compound	heat capacity (experimental) [J/(mol K)]
Zn (approximate, 293 K)	25.5
BN (F-43m, zincblende, 300 K)	14.9
MgCO3 (magnesite, 298 K)	75.52
Fe (bcc, 300 K)	25